Laboratory data

## CoRh2Se4 (Cr3S4 type, 298 K)
Measured results
unit cell: c = 10.81 Å